Values from experiment

Experiments find that Be (limit T to 0 K, calorimetric) has a Debye temperature of 1480 K. Experiment gives I2 (calorimetric) a Debye temperature of 109 K. Experiment gives Fe (Im-3m, bcc, approximate, calorimetric) a Debye temperature of 420 K. Experiment gives Ga (α) a Debye temperature of 333 K. Experiment gives Cd (isotropic continuum average, elastic) a Debye temperature of 174 K. Experiment gives Sb (Debye fit where cv is half the Dulong-Petit value, calorimetric) a Debye temperature of 200 K. Experiments find that Mo0.8Re0.2 (bcc) has a Debye temperature of 420 K. Experiment gives Nb3Sn (sintered at 1700 C, calorimetric, 0 K) a Debye temperature of 228 K. Experiment gives InSb (Moessbauer, thin absorber approximation, from 11-160 K data) a Debye temperature of 160 K. Experiments find that Cu (low-temperature limit, calorimetric, 1 to 4 K) has a Debye temperature of 352 K. Experiment gives Fe3O4 (effective value for Fe on octahedral B site only, from recoil-free fraction, for Fe, 300 to 800 K) a Debye temperature of 314 K. Experiments find that LiBr (Fm-3m, NaCl type, from X-ray Debye-Waller factors, diffraction) has a Debye temperature of 267 K. Experiments find that Ag (fcc, at T near the Debye temperature, diffraction) has a Debye temperature of 212 K. Experiment gives Mg (hexagonal) a Debye temperature of 405 K. Experiment gives Co (P63/mmc, hcp, calorimetric, 293 K) a Debye temperature of 380 K. Experiments find that Sn (I41/amd, white tin) has a Debye temperature of 178 K. Experiment gives H2 (solid, para-hydrogen, calorimetric) a Debye temperature of 122 K. Experiments find that Zr (resistivity) has a Debye temperature of 288 K. Experiment gives Al a Debye temperature of 428 K. Experiment gives Cu a Debye temperature of 350 K. Experiment gives NbC (Fm-3m, NaCl type, elastic) a Debye temperature of 740 K. Experiments find that NbNi2Al (Heusler) has a Debye temperature of 300 K. Experiment gives NaI (Fm-3m, NaCl structure, near 0 K, elastic, 0 K) a Debye temperature of 168 K. Experiments find that Ba8Zn7.66Ge36.55Sn1.79 (type-I clathrate, resistivity) has a Debye temperature of 350 K. Experiment gives Kr (solid, calorimetric) a Debye temperature of 72 K. Experiment gives W (Debye fit near T/theta = 0.3, calorimetric) a Debye temperature of 315 K. Experiment gives GaAs (F-43m, zincblende, elastic) a Debye temperature of 346 K. Experiment gives Be (from specific heat at half the Dulong-Petit value, calorimetric) a Debye temperature of 1000 K. Experiment gives VN0.82 (nitrogen-deficient VN, 45 at.% N, traces of C) a Debye temperature of 546 K. Experiment gives Ti0.630Nb0.370 (Im-3m, bcc, beta-annealed and quenched, calorimetric) a Debye temperature of 226 K. Experiments find that C (graphite, three-dimensional Debye fit at T near theta/2, poor description of layered crystal, calorimetric) has a Debye temperature of 760 K. Experiment gives Na (resistivity) a Debye temperature of 180 K.